Values from experiment

In the laboratory, NbB2 (P6/mmm, ε, AlB2 type) shows a unit cell of a = 3.09 Å, c = 3.3 Å.
In the laboratory, Sm2PbSe4 (α, cubic) shows a unit cell of a = 8.91 Å.
According to lab measurements, Ge4S6Br4 (triclinic) has a unit cell of b = 9.94 Å.
According to lab measurements, K6.8Si45.3 (Pm-3n, powder, clathrate, Kr8(H2O)46 type) has a unit cell of a = 10.26 Å.
In the laboratory, OsS2Cl12 (orthorhombic) shows a unit cell of a = 7.8 Å, b = 5.71 Å, c = 10.65 Å.
According to lab measurements, Pu (ε, bcc, 763 K) has a unit cell of a = 3.64 Å.
According to lab measurements, ZrS2 (P-3m1, CdI2 type) has a unit cell of a = 3.69 Å, c = 5.87 Å.
In the laboratory, GeS2 (C44 type) shows a unit cell of a = 11.68 Å, b = 22.39 Å, c = 6.87 Å.
According to lab measurements, NOIrF6 (powder, cubic) has a unit cell of a = 10.11 Å.
According to lab measurements, Fe0.98Au0.02 (Im-3m, bcc (A2), solid solution limit) has a unit cell of a = 2.87 Å.
According to lab measurements, Fe (α, bcc, zero-carbon end of linear fit) has a unit cell of a = 2.87 Å.
In the laboratory, Nd2(SO4)3 shows a unit cell of a = 21.72 Å, b = 6.9 Å, c = 6.67 Å.
According to lab measurements, PbCl(SCN) (orthorhombic) has a unit cell of a = 10.17 Å, b = 4.25 Å, c = 9.59 Å.
According to lab measurements, Cd0.96Ce0.03Cr2Se4 (cubic) has a unit cell of a = 10.75 Å.
According to lab measurements, Yb5In2Sb6 (orthorhombic) has a unit cell of a = 7.4 Å.
In the laboratory, Bi0.92Pb0.04Ag0.02Se0.86S0.14 (nevskite) shows a unit cell of a = 4.2 Å, c = 22.8 Å.
In the laboratory, Pb0.8Sn0.2Se (Fm-3m, NaCl type, grown without irradiation) shows a unit cell of a = 6.09 Å.
In the laboratory, Sn (Fd-3m, diamond, gray tin) shows a unit cell of a = 6.46 Å.
According to lab measurements, PbMnO2(OH) (quenselite) has a unit cell of a = 5.61 Å, b = 5.7 Å, c = 9.15 Å.
In the laboratory, V0.96Al0.04 (bcc, 298 K) shows a unit cell of a = 3.03 Å.
According to lab measurements, YAl2 (Fd-3m, MgCu2 type (C15)) has a unit cell of a = 7.86 Å.
According to lab measurements, Hg1.24TiS2 (monoclinic, incommensurate (3+1)-dimensional layered) has a unit cell of a = 5.92 Å, c = 8.86 Å.
In the laboratory, La1.85Ba0.15CuO4 (tetragonal) shows a unit cell of a = 3.78 Å, c = 13.25 Å.
According to lab measurements, Ba0.995La0.00333TiO3 (powder, tetragonal) has a unit cell of a = 4 Å, c = 4.02 Å.
In the laboratory, GeSnSb2Te5 (trigonal) shows a unit cell of a = 4.27 Å, c = 17.42 Å.
In the laboratory, Cu3Ge (D0a, phase stable below 636 C) shows a unit cell of a = 5.28 Å, b = 4.22 Å, c = 4.54 Å.
In the laboratory, AlN (hexagonal) shows a unit cell of a = 3.1 Å, c = 4.96 Å.
According to lab measurements, PuS2 (monoclinic) has a unit cell of a = 7.96 Å, b = 3.98 Å, c = 7.96 Å.
In the laboratory, TlBa2Ca3Cu4O11 (powder, Tl-1234, nominal formula) shows a unit cell of a = 3.85 Å, c = 19 Å.
According to lab measurements, Pd2InP (film, cubic, formed by annealing Pd layer on InP) has a unit cell of a = 8.3 Å.
In the laboratory, Ca4H(PO4)3(H2O)2.5 (triclinic) shows a unit cell of a = 19.87 Å.
In the laboratory, Ni2P (as-cast multiphase sample, about 0.2 at.% Sn) shows a unit cell of c = 3.39 Å.